compound, source, density [g/cm³]
"Ca5(PO4)3F (fluorapatite, X-ray density, synthetic)", measured, 3.1992